Laboratory data

In the laboratory, Zn (pure, 573 K) shows a thermal conductivity of 100 W/(m K). In the laboratory, B4C (ceramic) shows a thermal conductivity of 37 W/(m K). In the laboratory, Zn (400 K) shows a thermal conductivity of 111 W/(m K). According to lab measurements, Al2O3 (ceramic, commercial substrate, density 3.6 g/cm3) has a thermal conductivity of 21 W/(m K). In the laboratory, SiC (4H, semi-insulating, along c, 300 K) shows a thermal conductivity of 345 W/(m K). In the laboratory, PbTe (p-type, 0.1 at.% Na, 373 K) shows a thermal conductivity of 1.75 W/(m K). According to lab measurements, Al6Si2O13 (ceramic, mullite, 298 K) has a thermal conductivity of 7.1 W/(m K). In the laboratory, Rh (smoothed fit to data, 200 K) shows a thermal conductivity of 155.61 W/(m K).